Values from experiment

[experimental] KAlSi3O8 (at 589 nm, microcline): refractive index = 1.5
[experimental] CaCO3 (R-3c, at 546.1 nm, calcite, in the basal plane, 291 K): refractive index = 1.7
[experimental] CaBa(CO3)2 (at 589 nm, alstonite, natural, 4.25 wt% SrO, middle principal value): refractive index = 1.7
[experimental] Be (film, at 491.6 nm, evaporated film, possibly containing oxide or nitride): refractive index = 2.6
[experimental] PbSe (at 248 nm): refractive index = 0.54
[experimental] Na3AsO4(H2O)12 (at 671 nm, in the basal plane): refractive index = 1.5
[experimental] Au (at 1240 nm): refractive index = 0.13
[experimental] TiO2 (I41/amd, at 589 nm, anatase, mean of principal indices): refractive index = 2.5
[experimental] Ge (film, infrared, wavelengths beyond 1.8 um): refractive index = 4
[experimental] V (at 1239.8 nm): refractive index = 1.3
[experimental] Cs2UO2Cl4 (at 589 nm, middle principal value): refractive index = 1.7
[experimental] CaSO4(H2O)2 (at 589 nm, gypsum, birefringent): refractive index = 1.5
[experimental] Al2(PO4)(SO4)OH(H2O)9 (at 589 nm, sanjuanite, least principal value): refractive index = 1.5
[experimental] Na2H2P2O7(H2O)6 (at 589 nm, middle principal value): refractive index = 1.5
[experimental] Na6(PO4)2(H2O)1 (at 589 nm, along c): refractive index = 1.5
[experimental] CaF2 (polycrystal, at 656 nm, hot-pressed, 99.998% dense, 297 K): refractive index = 1.4
[experimental] CeO2 (film, at 2000 nm): refractive index = 2.2
[experimental] Si (at 1550 nm, undoped): refractive index = 3.5
[experimental] ZnFe2(OH)2(AsO4)2(H2O)4 (at 589 nm, middle principal value): refractive index = 1.7
[experimental] InSb (at 5313 nm, 5 K): refractive index = 4
[experimental] BeAlSiO4(OH) (at 589 nm, euclase, greatest principal value): refractive index = 1.7
[experimental] Si (wavelengths 0.3-2.5 mm): refractive index = 3.4
[experimental] MgCl2(H2O)6 (at 589 nm, bischofite, single listed index): refractive index = 1.5
[experimental] KBF4 (at 589 nm, orthorhombic, least principal value, 298 K): refractive index = 1.3
[experimental] Be2(OH)(BO3) (at 589 nm, hambergite, least principal value): refractive index = 1.6
[experimental] Ca(NO3)2(H2O)4 (at 589 nm, nitrocalcite, middle principal value): refractive index = 1.5
[experimental] SiO2 (film, at 550 nm): refractive index = 1.4
[experimental] MgO (visible): refractive index = 1.7
[experimental] PdCl2 (at 589 nm, monoclinic, greatest principal value): refractive index = 2.5
[experimental] Na3AlF6 (film, cryolite, representative value for 1-8 um): refractive index = 1.3
[experimental] CaF2 (at 2200 nm): refractive index = 1.4
[experimental] Y3Al5O12 (at 589 nm, garnet): refractive index = 1.8